When Ce (enthalpy of sublimation) is measured, the cohesive energy is 419 kJ/mol.

Researchers measured Rn (0 K) and found that its cohesive energy is 19.5 kJ/mol.

When Be (atomisation enthalpy at 298 K, 298 K) is measured, the cohesive energy is 321 kJ/mol.

When Eu (0 K) is measured, the cohesive energy is 175 kJ/mol.

When Rh (enthalpy of atomisation at 298 K, 298 K) is measured, the cohesive energy is 577 kJ/mol.

Researchers measured In (atomization enthalpy at 0 K, 0 K) and found that its cohesive energy is 243 kJ/mol.

When Ba (sublimation enthalpy) is measured, the cohesive energy is 180 kJ/mol.

When Tl (atomisation enthalpy at 298 K, 298 K) is measured, the cohesive energy is 179.9 kJ/mol.

When Be (enthalpy of atomisation at 298.15 K, 298 K) is measured, the cohesive energy is 322 kJ/mol.

Researchers measured K2O (atomization energy of the solid, per formula unit) and found that its cohesive energy is 791 kJ/mol.

When Cu (enthalpy of atomization) is measured, the cohesive energy is 341 kJ/mol.

Researchers measured Sn (heat of sublimation) and found that its cohesive energy is 301.3 kJ/mol.

Researchers measured Cu (sublimation enthalpy at 25 C, 298 K) and found that its cohesive energy is 341.1 kJ/mol.

Researchers measured KMnO4 (enthalpy of atomisation at 298.15 K, 298.15 K) and found that its cohesive energy is 2203.8 kJ/mol.

When Hf is measured, the cohesive energy is 619.4 kJ/mol.

When MgF2 (atomization energy of the solid, per formula unit) is measured, the cohesive energy is 1471 kJ/mol.

Researchers measured Zn (sublimation enthalpy at 298.15 K, 298 K) and found that its cohesive energy is 131 kJ/mol.

Researchers measured Hf (atomization enthalpy at 0 K, 0 K) and found that its cohesive energy is 619 kJ/mol.

Researchers measured Ni (enthalpy of sublimation at 25 C, 298 K) and found that its cohesive energy is 425 kJ/mol.

When Re (standard enthalpy of atomisation at 298 K, 298 K) is measured, the cohesive energy is 774 kJ/mol.

Researchers measured Zn (hcp) and found that its cohesive energy is 129.7 kJ/mol.

When Ni (atomisation enthalpy at 25 C, 298 K) is measured, the cohesive energy is 430.1 kJ/mol.

When K (bcc, atomization enthalpy at 298 K, 298 K) is measured, the cohesive energy is 89.2 kJ/mol.

When Y (P63/mmc, hcp) is measured, the cohesive energy is 423.7 kJ/mol.